{"formula": "Ce (Fm-3m, γ (fcc))", "source": "experimental", "transverse speed of sound [m/s]": 1230}
{"formula": "Fe (from measured elastic properties)", "source": "experimental", "transverse speed of sound [m/s]": 3230}
{"formula": "Cu (annealed)", "source": "experimental", "transverse speed of sound [m/s]": 2324}
{"formula": "SiO2 (amorphous, fused silica, 293 K)", "source": "experimental", "transverse speed of sound [m/s]": 3764}
{"formula": "Nb4AlC3 (413 MAX phase)", "source": "experimental", "transverse speed of sound [m/s]": 4270}
{"formula": "Cr (polycrystal)", "source": "experimental", "transverse speed of sound [m/s]": 4000}
{"formula": "K0.8Na0.2NbO3 (poled along [001]C, polarised perpendicular to poling (c66), along [100], 298 K)", "source": "experimental", "transverse speed of sound [m/s]": 4370}
{"formula": "Al (polycrystal)", "source": "experimental", "transverse speed of sound [m/s]": 3109}
{"formula": "Mg (P63/mmc, polycrystal, hcp)", "source": "experimental", "transverse speed of sound [m/s]": 3153}
{"formula": "W (annealed, 293 K)", "source": "experimental", "transverse speed of sound [m/s]": 2887}
{"formula": "SiO2 (amorphous, fused quartz, 293 K)", "source": "experimental", "transverse speed of sound [m/s]": 3765}
{"formula": "U (Cmcm, A20)", "source": "experimental", "transverse speed of sound [m/s]": 1940}
{"formula": "H2O (ice, 273 K)", "source": "experimental", "transverse speed of sound [m/s]": 2000}
{"formula": "Cu (mean value)", "source": "experimental", "transverse speed of sound [m/s]": 2260}
{"formula": "GaAs (polarised in (111) plane, along [111])", "source": "experimental", "transverse speed of sound [m/s]": 2798}
{"formula": "Cd (from measured elastic properties)", "source": "experimental", "transverse speed of sound [m/s]": 1500}
{"formula": "Ba0.4Na0.2NbO3 (mm2, piezoelectrically stiffened, thickness-shear mode, along a)", "source": "experimental", "transverse speed of sound [m/s]": 3640}
{"formula": "SiO2 (amorphous, isotropic, derived from tabulated elastic moduli)", "source": "experimental", "transverse speed of sound [m/s]": 3779}
{"formula": "Pb0.98Mn0.02Te", "source": "experimental", "transverse speed of sound [m/s]": 1543}
{"formula": "Zn4Si2O7(OH)2(H2O) (hemimorphite, single observed shear mode, near b-c plane; along = direction cosines, along [-0.003,0.708,0.706], 298 K)", "source": "experimental", "transverse speed of sound [m/s]": 3451}
{"formula": "Be (hexagonal, polarised along c, in the basal plane)", "source": "experimental", "transverse speed of sound [m/s]": 9380}
{"formula": "CdSe (hexagonal, class 6mm, piezoelectrically stiffened shear mode v4D)", "source": "experimental", "transverse speed of sound [m/s]": 1540}
{"formula": "O2 (polycrystal, β, 43 K)", "source": "experimental", "transverse speed of sound [m/s]": 762}
{"formula": "Ti3GeC2 (312 MAX phase)", "source": "experimental", "transverse speed of sound [m/s]": 5063}
{"formula": "Pb(Mg0.3333Nb0.6667)0.7Ti0.3O3 (after DC poling, along plate thickness, polarised along plate length)", "source": "experimental", "transverse speed of sound [m/s]": 2897}
{"formula": "(SnS)1.2(TiS2)2 (polycrystal, textured, faster mode, governed by intralayer bonding, in the basal plane)", "source": "experimental", "transverse speed of sound [m/s]": 2352}
{"formula": "TiS2 (polycrystal, VT1 mode, governed by interlayer bonding, textured polycrystal, in the basal plane)", "source": "experimental", "transverse speed of sound [m/s]": 2799}
{"formula": "SmS (Fm-3m, polycrystal, NaCl type)", "source": "experimental", "transverse speed of sound [m/s]": 2533}